BaZr0.05Zn0.32Ta0.63O3 (complex perovskite, at microwave frequency) was studied experimentally, and its static permittivity equals 30.4.
RbI (at 1 kHz, 293 K) was studied experimentally, and its static permittivity equals 4.9.
As measured, Ta2O5 (film, plasma-CVD, as-deposited, on p-Si) is found to have a static permittivity of 20.3.
As measured, (Pb0.30Ca0.70)(Ca0.33Nb0.67)O3 (ceramic, perovskite, at microwave frequencies, over 94% dense) is found to have a static permittivity of 47.05.
As measured, GdAlO3 (film, hexagonal) is found to have a static permittivity of 16.
La2CoTiO6 (complex perovskite, at microwave frequency) was studied experimentally, and its static permittivity equals 30.
As measured, Ba2Ti9O20 (ceramic, microwave frequency, made from BaTi4O9 and TiO2) is found to have a static permittivity of 39.
As measured, TiO2 (P42/mnm, film, rutile, approximate, ALD film in MIM capacitor on RuO2, 298 K) is found to have a static permittivity of 140.
MoSe2 (2H, in the basal plane) was studied experimentally, and its static permittivity equals 17.8.
InAs (F-43m, zincblende, 300 K) was studied experimentally, and its static permittivity equals 15.1.
As measured, La5Ti3Al3O18 (ceramic, at 6.7 GHz) is found to have a static permittivity of 34.4.
MgTa2O6 (ceramic, at microwave frequency) was studied experimentally, and its static permittivity equals 30.3.
As measured, Na0.5K0.5NbO3 (ceramic, orthorhombic perovskite, hot pressed, poled, free (constant stress), along poling axis) is found to have a static permittivity of 420.
KTa0.52Nb0.48O3 (perovskite, along c, 298 K) was studied experimentally, and its static permittivity equals 485.
As measured, Mg3(VO4)2 (ceramic, microwave frequency, sintered at 950 C) is found to have a static permittivity of 7.9.
Na2HAsO4(H2O)12 (third principal value, monoclinic crystal) was studied experimentally, and its static permittivity equals 5.28.